Measured properties

GaAs (n-type, lower conduction valley, low field, 298 K) was studied experimentally, and its electron mobility equals 8000 cm²/(V s).
As measured, GaAs (film, 6.9e+13 carriers per cm³, n-type epitaxial film, MOVPE on GaAs, Hall, 300 K) is found to have an electron mobility of 7700 cm²/(V s).
As measured, Bi2Se3 (1.8e+19 carriers per cm³, 300 K) is found to have an electron mobility of 690 cm²/(V s).
As measured, Si (intrinsic, typical value) is found to have an electron mobility of 1300 cm²/(V s).
ZnO (film, heavily Ga,In-codoped (3 wt% Ga2O3, 0.25 wt% In2O3 source), 994.0 nm thick, on glass, Hall, 298 K) was studied experimentally, and its electron mobility equals 37 cm²/(V s).
TiO2 (P42/mnm, rutile, n-type, reduced or Nb-doped, approximate, along a, Hall, 300 K) was studied experimentally, and its electron mobility equals 0.2 cm²/(V s).
As measured, Ga2O3 (4.8e+17 carriers per cm³, β, optical mobility from plasma broadening, taking m*=0.28; n-type, unintentionally doped, along b) is found to have an electron mobility of 35 cm²/(V s).
As measured, Ga2O3 (β, approximate, unintentionally doped n-type, 1e16-1e17 cm-3, 298 K) is found to have an electron mobility of 130 cm²/(V s).